[lab-measured] Nb (polycrystal, 973.2 K): thermal conductivity = 64 W/(m K)
[lab-measured] Pt (recommended values, high purity, RRR about 1000, 1200 K): thermal conductivity = 81.8 W/(m K)
[lab-measured] TaC0.982 (298 K): thermal conductivity = 22.2 W/(m K)
[lab-measured] SiC (P63mc, 6H, 300 K): thermal conductivity = 325 W/(m K)
[lab-measured] SiO2 (quartz, along c, 88.7 K): thermal conductivity = 43.3 W/(m K)
[lab-measured] Si (298 to 373 K): thermal conductivity = 150 W/(m K)
[lab-measured] Pb (373 K): thermal conductivity = 31.8 W/(m K)
[lab-measured] H2O (ice, 253 K): thermal conductivity = 2.57 W/(m K)
[lab-measured] Zn (pure, 293 K): thermal conductivity = 121 W/(m K)
[lab-measured] C (graphite, pyrolytic graphite, along c, 273.2 K): thermal conductivity = 6.4 W/(m K)
[lab-measured] SiO2 (amorphous, fused silica, 298 K): thermal conductivity = 1.17 W/(m K)
[lab-measured] MgO (ceramic, corrected to zero porosity, 373 K): thermal conductivity = 36.05 W/(m K)
[lab-measured] Pd (pure, 373.15 K): thermal conductivity = 73.269 W/(m K)
[lab-measured] SnS (undoped, total, along a, 873 K): thermal conductivity = 0.3 W/(m K)
[lab-measured] Mg (273 to 373 K): thermal conductivity = 153.55 W/(m K)
[lab-measured] AlN (ceramic, substrate ceramic): thermal conductivity = 180 W/(m K)